{"formula": "Pt (historical 1819 data)", "source": "experimental", "heat capacity [J/(mol K)]": 25.9}
{"formula": "Ho (293 K)", "source": "experimental", "heat capacity [J/(mol K)]": 26.9}
{"formula": "Si (mean over 0 to 100 C, 273 to 373 K)", "source": "experimental", "heat capacity [J/(mol K)]": 20.8}
{"formula": "Er (hexagonal)", "source": "experimental", "heat capacity [J/(mol K)]": 28.12}
{"formula": "Sn38Sb8I8 (clathrate, 300 K)", "source": "experimental", "heat capacity [J/(mol K)]": 1365}
{"formula": "TiO2", "source": "experimental", "heat capacity [J/(mol K)]": 58.2}
{"formula": "Cs2O (298 K)", "source": "experimental", "heat capacity [J/(mol K)]": 77.34}
{"formula": "Ag (fcc, 293 K)", "source": "experimental", "heat capacity [J/(mol K)]": 25.1}
{"formula": "Gd (298.15 K)", "source": "experimental", "heat capacity [J/(mol K)]": 37.02}
{"formula": "Ag3AsS3 (proustite, mean over 0-100 C, 273 to 373 K)", "source": "experimental", "heat capacity [J/(mol K)]": 167}
{"formula": "SiO2 (amorphous, fused quartz)", "source": "experimental", "heat capacity [J/(mol K)]": 42.6}
{"formula": "Ta4AlC3 (ceramic, β, 298 K)", "source": "experimental", "heat capacity [J/(mol K)]": 185}